Laboratory data

Fe (γ, for Ni) was studied experimentally, and its activation energy of diffusion equals 295 kJ/mol. V (bcc, for H) was studied experimentally, and its activation energy of diffusion equals 4.2 kJ/mol. Au (polycrystal, for Cu, 973 to 1179 K) was studied experimentally, and its activation energy of diffusion equals 170 kJ/mol. Zr0.9564Sn0.0436 (for Zr, 1273 to 1523 K) was studied experimentally, and its activation energy of diffusion equals 209 kJ/mol. As measured, Fe0.883Si0.117 (polycrystal, for Fe, 1073 to 1573 K) is found to have an activation energy of diffusion of 216 kJ/mol. Mg3Al2(SiO4)3 (pyrope, for Mg, 1023 to 1173 K) was studied experimentally, and its activation energy of diffusion equals 239 kJ/mol. As measured, Ag (for Pd, 1009 to 1212 K) is found to have an activation energy of diffusion of 238 kJ/mol. Mg (for La, 813 to 868 K) was studied experimentally, and its activation energy of diffusion equals 102 kJ/mol. As measured, W0.733Re0.267 (for Re, 2273 to 2673 K) is found to have an activation energy of diffusion of 394 kJ/mol. As measured, NH4NO3 (I (cubic), for NH4) is found to have an activation energy of diffusion of 47 kJ/mol. As measured, Fe (γ, for H) is found to have an activation energy of diffusion of 43 kJ/mol. As measured, CoO (Fm-3m, sodium chloride, representative literature value, for Cr) is found to have an activation energy of diffusion of 250 kJ/mol. Th (polycrystal, α, for Th, 963 to 1183 K) was studied experimentally, and its activation energy of diffusion equals 300 kJ/mol. As measured, Fe (fcc, for C) is found to have an activation energy of diffusion of 142 kJ/mol. Fe0.9848Mn0.0152 (polycrystal, for Nb, 1354 to 1474 K) was studied experimentally, and its activation energy of diffusion equals 264 kJ/mol. As measured, NiO (for Fe, 1073 to 1373 K) is found to have an activation energy of diffusion of 186 kJ/mol. As measured, CsCl (for Cs, 630 to 730 K) is found to have an activation energy of diffusion of 130 kJ/mol. Al2O3 (polycrystal, lattice diffusion, for Ni, 1493 to 1643 K) was studied experimentally, and its activation energy of diffusion equals 435 kJ/mol. As measured, Ni (for Cu) is found to have an activation energy of diffusion of 258 kJ/mol. As measured, Nb0.89Ti0.11 (polycrystal, for Nb, 1973 to 2473 K) is found to have an activation energy of diffusion of 381 kJ/mol. As measured, Fe (Im-3m, ferrite (bcc), from data below 75 C only, for N) is found to have an activation energy of diffusion of 73 kJ/mol. As measured, Zr0.85Ca0.15O1.85 (ZrO2 stabilised with 15 mol% CaO, for Zr) is found to have an activation energy of diffusion of 390 kJ/mol. As measured, Fe0.851Ni0.149 (polycrystal, for Fe, 1258 to 1578 K) is found to have an activation energy of diffusion of 286 kJ/mol. As measured, Ag (fcc, divacancy term of two-exponential fit, for Ag) is found to have an activation energy of diffusion of 211 kJ/mol. Cu (self-diffusion via vacancies, approximate value, for Cu) was studied experimentally, and its activation energy of diffusion equals 207 kJ/mol. As measured, Pb0.949Tl0.051 (for Pb, 480 to 596 K) is found to have an activation energy of diffusion of 108 kJ/mol. As measured, Fe (γ (fcc), for C) is found to have an activation energy of diffusion of 142 kJ/mol. As measured, Ni0.953Si0.047 (polycrystal, chemical interdiffusion, 2.3 wt% Si, for Si, 1373 to 1523 K) is found to have an activation energy of diffusion of 240 kJ/mol. As measured, Hf (β, for Hf, 2012 to 2351 K) is found to have an activation energy of diffusion of 159 kJ/mol. Mo (for C) was studied experimentally, and its activation energy of diffusion equals 115 kJ/mol. Al0.236Fe0.764 (polycrystal, for Co) was studied experimentally, and its activation energy of diffusion equals 251 kJ/mol. As measured, Cu (for Cu) is found to have an activation energy of diffusion of 201 kJ/mol.